Laboratory data

compound, source, temperature slope of the gap [meV/K]
"SbSI (Pna21, ferroelectric, absorption edge, at constant pressure, optical absorption)", experimental, -2.2
AlSb (100 to 300 K), experimental, -0.41
"Ga2S3 (P63mc, β, hexagonal)", experimental, -0.7
"PbTe (approximate, derived from conductivity, thermopower and thermal conductivity of p- and n-type samples, electrical and thermal transport, 400 to 500 K)", experimental, 0.4
FeSi2 (700 to 1200 K), experimental, -0.45
Ag2In2GeS6 (100 to 300 K), experimental, -0.4
InN, experimental, -0.18
Al2Se3 (α), experimental, -1.12
Si (indirect), experimental, -0.28
PtS2.06, experimental, -0.37
CdS (hexagonal), experimental, -0.55
"GaSb (from absorption edge, infrared absorption, 100 to 290 K)", experimental, -0.29
Bi2Te3 (rhombohedral), experimental, -0.1
"Si (Fd-3m, diamond, 300 K)", experimental, -0.27
Si (linear coefficient), experimental, -0.36
"InSb (F-43m, zincblende)", experimental, -0.28
"PbSe (Fm-3m, cubic)", experimental, 0.51
"Se (red monoclinic, 300 K)", experimental, -0.3
"GaAs (direct, zone-centre minimum)", experimental, -0.5
"SiC (P63mc, α, wurtzite, 300 K)", experimental, -0.33
PbTe (rock salt), experimental, 0.4
"ZnTe (F-43m, sphalerite)", experimental, -0.5
"GaAs (zincblende, 300 K)", experimental, -0.395
SbI3, experimental, -0.9